Task: give the experimental result for Cs3Ti2Br9 (P63/mmc).
Answer: unit cell a = 7.58 Å, c = 18.51 Å

Task: give the experimental result for Hg (β (tetragonal), 72 K).
Answer: unit cell a = 3.99 Å